Values from experiment

composition, source, diffusion prefactor D0 [cm²/s]
"Pb (Pb against 8.4-52.7 at.% Tl alloys, for Tl, 543 to 588 K)", measured, 1.03
InAs (for In), measured, 600000
"In (below 155 C, for In)", measured, 1.02
"V (polycrystal, for U, 1373 to 1773 K)", measured, 0.0001
"Pb (dilute, for Ni)", measured, 0.0094
"Ta (for H, 250 to 373 K)", measured, 0.00042
"Fe (γ, chemical diffusion, 0-0.59 at% Mo, for Mo, 1423 to 1533 K)", measured, 0.068
Cu (for Cu), measured, 0.62
InAs (for Ag), measured, 0.00073
"NiO (for Ni, 1273 to 1673 K)", measured, 0.00039
"Fe0.85V0.15 (α, chemical interdiffusion, for V, 1223 to 1523 K)", measured, 0.7
"Fe (γ, for Fe, 1317 to 1468 K)", measured, 0.18
"Ti (Im-3m, β, for Nb, 1173 to 1523 K)", measured, 0.0012
"Au (for Au, 623 to 733 K)", measured, 0.107
"Mg (for Ag, in the basal plane, 752 to 913 K)", measured, 18
"Ti0.88Al0.12 (β, for Al, 1256 to 1523 K)", measured, 9e-05
"Al (regression of combined literature data, for H)", measured, 0.424
"CuI (γ, for I, 623 to 643 K)", measured, 50000
"Si (singly negative defect contribution to intrinsic diffusivity, for P)", measured, 4.44
"Co (dilute solution, for Ni, 1043 to 1323 K)", measured, 0.34
"Co0.486Ga0.514 (polycrystal, for Ga)", measured, 2700
"Fe0.95Mn0.05 (chemical interdiffusion coefficient, for Mn, 1123 to 1573 K)", measured, 0.072
"Si (amorphous, film, a-Si:H, 14.9 at.% H, n-type, 1e-3 PH3/SiH4 in gas, for H)", measured, 0.00166
"Cr0.047Ni0.953 (polycrystal, for Ni, 1223 to 1473 K)", measured, 1.32